Experimental results

Experiment gives Er (along c, 150 K) a thermal conductivity of 17.4 W/(m K). Experiments find that MgAg0.965Ni0.005Sb0.99 (polycrystal, nanostructured, grains below 20 nm, 298 K) has a thermal conductivity of 0.7 W/(m K). Experiments find that Sc (total, at twice the Debye temperature) has a thermal conductivity of 18 W/(m K). Experiments find that Sm2(Zr0.9Ce0.1)2O7 (ceramic, pyrochlore, average over temperature) has a thermal conductivity of 1.66 W/(m K). Experiments find that Al (478 K) has a thermal conductivity of 225 W/(m K). Experiment gives Ge (1000 K) a thermal conductivity of 17.39 W/(m K). Experiment gives V (2000 K) a thermal conductivity of 50.9 W/(m K). Experiments find that Fe0.999Ni0.001Si2 (Cmce, polycrystal, β, 98.3% dense, arc-melted and heat-treated, 300 K) has a thermal conductivity of 8.25 W/(m K). Experiments find that SiO2 (amorphous, film, low-pressure CVD, density 2070 kg/m3, 298 K) has a thermal conductivity of 0.93 W/(m K). Experiments find that Cu0.58Ni0.42 (373 K) has a thermal conductivity of 22.2 W/(m K). Experiment gives SiC (sublimed, 298 K) a thermal conductivity of 110 W/(m K). Experiment gives ThC2 (1.07% free carbon, 298 K) a thermal conductivity of 23.8 W/(m K). Experiments find that BaSO4 (polycrystal, barite, 298 K) has a thermal conductivity of 1.33 W/(m K). Experiment gives SiO2 (α-quartz, along c, 350 K) a thermal conductivity of 8.8 W/(m K). Experiment gives BeO (ceramic, refractory beryllia, 873.2 K) a thermal conductivity of 61 W/(m K). Experiment gives TiS2 (polycrystal, lattice part, in-plane of textured sample, in the basal plane, 323 K) a thermal conductivity of 2.5 W/(m K). Experiments find that AlN (oxygen 1-5e20 cm-3, 150 K) has a thermal conductivity of 330 W/(m K). Experiments find that Ti (commercially pure) has a thermal conductivity of 20.5 W/(m K). Experiments find that Mo (2073 K) has a thermal conductivity of 87.9 W/(m K). Experiment gives TiAl2O5 (298 K) a thermal conductivity of 3.4 W/(m K). Experiment gives Cr0.665Ti0.335 (Fd-3m, C15 Laves, Cr-rich edge of Laves phase in diffusion couple, heat capacity estimated) a thermal conductivity of 42 W/(m K). Experiment gives InP (n-type, n(77 K) = 2e16 cm-3, 300 K) a thermal conductivity of 70 W/(m K). Experiment gives Nb (200 K) a thermal conductivity of 53 W/(m K). Experiments find that Ni (Fm-3m, fcc, 373 K) has a thermal conductivity of 82.9 W/(m K). Experiments find that Hf (1900 K) has a thermal conductivity of 22.3 W/(m K). Experiment gives Al2O3 (R-3c, α, sapphire, 293 K) a thermal conductivity of 41.9 W/(m K). Experiment gives SiC (ceramic) a thermal conductivity of 270 W/(m K). Experiment gives BaY2F8 (along b) a thermal conductivity of 3.5 W/(m K). Experiments find that Al2O3 (ceramic, α, 273 K) has a thermal conductivity of 35 W/(m K). Experiments find that Si (77 K) has a thermal conductivity of 1400 W/(m K). Experiments find that Fe (1000 K) has a thermal conductivity of 32 W/(m K). Experiments find that Zr (crystal bar, 297 K) has a thermal conductivity of 21.1 W/(m K).